[lab-measured] Ca3Al2Si3O12 (grossularite): density = 3.525 g/cm³
[lab-measured] H2O (ice V, 110 K): density = 1.23 g/cm³
[lab-measured] Be3Al2Si6O18 (beryl, hydrothermal synthetic emerald, Cr-doped, contains water and Cl): density = 2.694 g/cm³
[lab-measured] CsHf2(PO4)3 (X-ray density): density = 4.93 g/cm³
[lab-measured] SiC (hexagonal): density = 3.22 g/cm³
[lab-measured] FeS2 (pyrite): density = 4.9 g/cm³
[lab-measured] Zn(IO3)2(H2O)2 (298 K): density = 4.223 g/cm³
[lab-measured] NaAlSi3O8 (albite, approximate, from specific gravity): density = 2.62 g/cm³
[lab-measured] Co3Sn2S2 (rhombohedral): density = 7.23 g/cm³
[lab-measured] Ga (Cmcm, gamma, metastable form, at its melting point): density = 6.2 g/cm³
[lab-measured] FeCO3 (R-3c, siderite, pure FeCO3): density = 3.96 g/cm³
[lab-measured] Pu (α, monoclinic, 298 K): density = 19.74 g/cm³
[lab-measured] Al16(PO4)8(SO4)3(OH)18(H2O)10 (polycrystal, kribergite, compact chalk-like natural material, approximate formula): density = 1.92 g/cm³
[lab-measured] YS2: density = 4.25 g/cm³
[lab-measured] TiO2 (I41/amd, anatase, calculated from X-ray cell): density = 3.899 g/cm³
[lab-measured] C (Fd-3m, diamond, average of 35 diamonds, 298 K): density = 3.5152 g/cm³
[lab-measured] ZnSiP2 (298 K): density = 3.35 g/cm³
[lab-measured] Co2SiO4 (Pnma, olivine, 298 K): density = 4.702 g/cm³
[lab-measured] PbCrO4 (crocoite, monoclinic, given as specific gravity): density = 6 g/cm³
[lab-measured] Ca2Al4Si4O15(OH)2(H2O)4 (C2/c, partheite, calculated from X-ray cell): density = 2.37 g/cm³
[lab-measured] Ce2(SO4)3 (sample not very pure, 296 K): density = 3.912 g/cm³
[lab-measured] SiO2 (alpha-quartz, theoretical, from X-ray diffraction, 298 K): density = 2.648 g/cm³
[lab-measured] Sr(ClO4)2: density = 2.973 g/cm³
[lab-measured] Cu2CdSnSe4 (tetragonal): density = 5.76 g/cm³
[lab-measured] Fe2(CO3)(OH)2 (P21/c, chukanovite, calculated from X-ray cell): density = 3.6 g/cm³
[lab-measured] Yb0.1Y0.9Ca4O(BO3)3 (10 at.% Yb on Y site): density = 3.39 g/cm³
[lab-measured] CaMnSiO4 (Pnma, glaucochroite, X-ray density from cell): density = 3.488 g/cm³
[lab-measured] Bi2Sr2CaCu2O8: density = 6.4 g/cm³
[lab-measured] CdLa2S4 (I-43d, Th3P4 type, experimental density): density = 5.12 g/cm³
[lab-measured] Pb8O2Zn(OH)6(S2O3)4 (redmondite, monoclinic): density = 5.757 g/cm³
[lab-measured] Na2SiO3(H2O)5 (P-1, triclinic): density = 1.75 g/cm³
[lab-measured] Ba(NO2)2(H2O): density = 3.18 g/cm³